Measured properties

formula, source, Debye temperature [K]
"In (low-temperature limit, normal state, calorimetric)", experimental, 109
"Ar (solid, calorimetric)", experimental, 93.3
"LiBaF3 (cubic, from room-temperature elastic constants, Hill average, elastic, 293 K)", experimental, 417.9
"HgSe (F-43m, zinc blende, elastic)", experimental, 152
"Th (zero-temperature value, extrapolated from 4 K, elastic)", experimental, 163.83
"Pb0.50Sn0.50Te (Fm-3m, 6.8e+19 carriers per cm³, NaCl type, elastic)", experimental, 181.7
NaCl, experimental, 321
"KBr (Fm-3m, NaCl structure, near 0 K, calorimetric, 0 K)", experimental, 174
LiF (cubic), experimental, 735
"Fe (Im-3m, α, calorimetric)", experimental, 460
"Ag (bulk value, listed beside LEED surface values)", experimental, 225
AlSb (ZnS type), experimental, 350
"Sn (β, tetragonal)", experimental, 195
"Hg (solid, Debye curve fitted where Cm = half of 3R, calorimetric)", experimental, 100
ZnSe, experimental, 271
Pu, experimental, 171
"V3Ga0.5Sn0.5 (beta-W, Debye fit to 119Sn thermal shift; differs from recoil-free-fraction value)", experimental, 340
"Nd3Ga5O12 (Ia-3d, garnet, cubic, Hill average of single-crystal constants, elastic, 293 K)", experimental, 512.2
Na0.31CoO2(H2O)1.3 (polycrystal), experimental, 391
GaAs, experimental, 345
AlN, experimental, 950
"GeTe (low-temperature limit, calorimetric)", experimental, 166
"Mg (P63/mmc, hcp)", experimental, 318
Cu2GeS3 (high-temperature form), experimental, 254